Measured properties

formula & method & refractive index \\
\hline
Cu3(IO3)6(H2O)2 (at 589 nm, bellingerite, middle principal value) & experiment & 1.9 \\
CaPd(CN)4(H2O)5 (at 646 nm, orthorhombic, least principal value) & experiment & 1.532 \\
BaMnF4 (at 589.3 nm, along c) & experiment & 1.505 \\
LiNbO3 (optical range, approximate, along c) & experiment & 2.14 \\
U(UO2)3(PO4)2(OH)6(H2O)4 (Pmn21, at 589 nm, vanmeersscheite, greatest principal value) & experiment & 1.718 \\
LiNO3 (R-3c, at 589 nm, trigonal (G0_1), along c) & experiment & 1.435 \\
Cu (film, at 590.4 nm) & experiment & 0.468 \\
LiF (at 203 nm) & experiment & 1.439 \\
AgGaS2 (I-42d, chalcopyrite) & experiment & 2.32 \\
LuAlO3 (Ce-doped) & experiment & 1.97 \\
Ba2Na4CeFeNb2Si8O28(H2O)5 (at 589 nm, ilimaussite, in the basal plane) & experiment & 1.689 \\
Co3(AsO4)2(H2O)8 (C2/m, at 589 nm, erythrite, natural mineral, greatest principal value) & experiment & 1.701 \\
SiO2 (amorphous, at 486.1 nm, fused rock crystal) & experiment & 1.4632 \\
CuCl2(H2O)2 (at 589 nm, eriochalcite, middle principal value) & experiment & 1.684 \\
Si (at 72727 nm) & experiment & 3.4184 \\
(UO2)6(SO4)(OH)10(H2O)12 (at 589 nm, uranopilite, greatest principal value) & experiment & 1.634 \\